In the laboratory, Cu2O (Pn-3m, film, electrodeposited, Tauc plot) shows an optical gap of 2.1 eV.
According to lab measurements, NaTaO3 (powder, hydrothermal) has an optical gap of 4.13 eV.
In the laboratory, Ga2O3 (β, light polarised E||b, quasi-direct, optical absorption edge, along b) shows an optical gap of 4.85 eV.
According to lab measurements, NiO (film, direct, Al-doped, 5.3 at.% Al, annealed 400 C, transmittance Tauc plot) has an optical gap of 3.66 eV.
In the laboratory, CsF (optical, 300 K) shows an optical gap of 9.0 eV.
According to lab measurements, SrSn(PO4)2 (UV absorption edge, UV-Vis absorption) has an optical gap of 3.76 eV.
According to lab measurements, SnSe (film, orthorhombic, direct; polycrystalline p-type film deposited at 450 C, EDX composition Sn0.91Se, optical absorption) has an optical gap of 1.21 eV.
According to lab measurements, SnO2 (P42/mnm, film, rutile, direct, doped with 1 wt% Sb, partly amorphous, reflectance Tauc plot) has an optical gap of 3.79 eV.
According to lab measurements, Mg0.37Zn0.63O (P63mc, film, wurtzite, UV-visible transmission) has an optical gap of 4.2 eV.
In the laboratory, ZrO2 (film, ALD film) shows an optical gap of 5.21 eV.
According to lab measurements, SnS (film, cubic, direct, chemical bath deposited) has an optical gap of 1.72 eV.
According to lab measurements, Bi24O31Br10 (powder, indirect-type Tauc plot, Br-deficient nanosheets about 130 nm thick, diffuse reflectance) has an optical gap of 2.35 eV.
In the laboratory, ZnO (film, direct, as prepared at room temperature, Tauc plot) shows an optical gap of 3.0 eV.
In the laboratory, CuGaO2 (film, direct allowed plot, sol-gel film with some CuGa2O4 phase, optical transmission, 298 K) shows an optical gap of 3.6 eV.
In the laboratory, NdVO4 (I41/amd, zircon, direct, optical absorption, 298 K) shows an optical gap of 3.72 eV.
In the laboratory, CdS (film, direct, chemical bath deposited on carbon nanotube/polysulfone substrate, average of samples, UV-Vis absorbance, 298 K) shows an optical gap of 2.33 eV.
According to lab measurements, WO3 (amorphous, film, CVD, as-deposited, indirect allowed extrapolation, spectrophotometry) has an optical gap of 3.1 eV.
According to lab measurements, Si (amorphous, film, hydrogenated, glow-discharge deposited, described as direct) has an optical gap of 1.6 eV.
In the laboratory, Si0.774C0.226 (amorphous, film, hydrogenated a-SiC:H, glow discharge, deposited at 260 C, Tauc plot) shows an optical gap of 1.95 eV.
In the laboratory, CuSbSe2 (orthorhombic) shows an optical gap of 1.05 eV.
In the laboratory, NaNbO3 (Pbcm, powder, orthorhombic Pbcm, indirect, UV-visible absorption) shows an optical gap of 3.42 eV.
According to lab measurements, Zn0.7Mn0.3O (film) has an optical gap of 4.2 eV.
According to lab measurements, RuP2 (298 K) has an optical gap of 0.8 eV.
According to lab measurements, Ba0.5Sr0.5TiO3 (film, spin-coated at 5500 rpm on Si, annealed at 850 C, Tauc plot from reflectance) has an optical gap of 3.05 eV.
According to lab measurements, Si (7.5e+15 carriers per cm³, n-type; energy where absorption is 10 cm-1, photothermal deflection spectroscopy) has an optical gap of 1.13 eV.
In the laboratory, RuP2 (ceramic, approximate, sintered, diffuse reflectance, 298 K) shows an optical gap of 1.0 eV.
In the laboratory, CuCo2O4 (film, spinel, direct allowed Tauc plot; lower of two absorption edges, UV-visible absorption) shows an optical gap of 1.43 eV.
In the laboratory, Na0.855K0.045Ba0.1Nb0.9Ti0.1O3 (ceramic, direct-gap Tauc plot, UV-visible Tauc plot) shows an optical gap of 3.37 eV.
According to lab measurements, CdS (Pt-loaded photocatalyst) has an optical gap of 2.3 eV.
In the laboratory, NaTaO3 (powder, from absorption threshold at 313 nm, UV-vis diffuse reflectance) shows an optical gap of 4.0 eV.
According to lab measurements, GaAs (F-43m, zincblende, 300 K) has an optical gap of 1.43 eV.
In the laboratory, ZnO (film, undoped sol-gel film, optical transmission) shows an optical gap of 3.18 eV.